Laboratory data

Measurements on LaCrS3 (triclinic) yield a unit cell of a = 5.94 Å, b = 17.2 Å, c = 66.2 Å. Measurements on HoRh2 (Fd-3m, C15 Cu2Mg type) yield a unit cell of a = 7.426 Å. Measurements on Ga4SnSe7 (orthorhombic) yield a unit cell of b = 12.37 Å, c = 7.6 Å. By experiment, one obtains for LiAl5O8 (spinel type, disordered) a unit cell of a = 7.925 Å. Measurements on PtSb (P63/mmc, NiAs type) yield a unit cell of a = 4.13 Å, c = 5.483 Å. By experiment, one obtains for Pu (polycrystal, δ, fcc, 693 K) a unit cell of a = 4.631 Å. By experiment, one obtains for Na2ReF6 (tetragonal) a unit cell of a = 10.02 Å, c = 10.14 Å. By experiment, one obtains for Cu1.91S (hexagonal) a unit cell of a = 11.355 Å, c = 13.506 Å. Measurements on CaNdAlO4 (I4/mmm, K2NiF4 type) yield a unit cell of a = 3.68 Å, c = 12.15 Å. Measurements on K2Hg3Ge2S8 (α, orthorhombic) yield a unit cell of c = 8.287 Å. By experiment, one obtains for Mn2O3 (Ia-3, cubic bixbyite, 702 K) a unit cell of a = 9.443 Å. Measurements on Cu2MnAl (Fm-3m, polycrystal, Heusler (Cu2MnAl type), melt-spun ribbon) yield a unit cell of a = 5.947 Å. Measurements on VO2 (R, tetragonal rutile) yield a unit cell of a = 4.55 Å. By experiment, one obtains for Yb5In2Sb6 (orthorhombic) a unit cell of b = 22.985 Å. Measurements on K(UO2)(VO4) (anhydrous carnotite, synthetic anhydrous salt) yield a unit cell of a = 6.59 Å, b = 8.4 Å, c = 10.43 Å. Measurements on RbCuZnS2 (tetragonal) yield a unit cell of c = 13.595 Å. Measurements on Nd1.855Ce0.145CuO3.99 (ceramic, annealed 10 h in argon) yield a unit cell of a = 3.947 Å, c = 12.085 Å. Measurements on Al0.62Ga0.38Sb (single phase, zone cast ingot) yield a unit cell of a = 6.12 Å. Measurements on Zr3Ge (P42/n, Ti3P type) yield a unit cell of a = 11.08 Å, c = 5.48 Å. Measurements on Sr3Ga2As4 (200 K) yield a unit cell of a = 13.497 Å, b = 10.497 Å, c = 6.79 Å. Measurements on WSi2 (tetragonal) yield a unit cell of a = 3.21 Å, c = 7.88 Å. By experiment, one obtains for Ta0.50V0.50 (Im-3m, A2) a unit cell of a = 3.182 Å. By experiment, one obtains for TiGe (orthorhombic) a unit cell of a = 3.8 Å, b = 5.22 Å, c = 6.82 Å. By experiment, one obtains for LaCo4Sb10.1Sn1.9 (Im-3, filled skutterudite) a unit cell of a = 9.081 Å. Measurements on MnO (Fm-3m, rock salt, chemical cell, 293 K) yield a unit cell of a = 4.43 Å. By experiment, one obtains for Be4Si2O7(OH)2 (bertrandite) a unit cell of a = 8.716 Å, b = 15.255 Å, c = 4.565 Å. By experiment, one obtains for Ca3Si6O15(H2O)7 (nekoite, triclinic, angles 111.77, 103.50, 86.53 deg) a unit cell of a = 7.588 Å, b = 9.793 Å, c = 7.339 Å. Measurements on La0.72Y0.57Sc2.71(BO3)4 (R32, huntite type) yield a unit cell of a = 9.774 Å, c = 7.944 Å. By experiment, one obtains for KNO3 (Pbnm setting) a unit cell of b = 6.426 Å, c = 5.418 Å. By experiment, one obtains for Cr2O3 (α) a unit cell of c = 13.58 Å. Measurements on Sr2ErSbO6 (tetragonal) yield a unit cell of a = 8.222 Å, c = 8.204 Å. Measurements on CdSb (orthorhombic) yield a unit cell of a = 6.471 Å, b = 8.253 Å.